## ZrO2 (nominal reported gap)
Measured results
band gap: 5.6 eV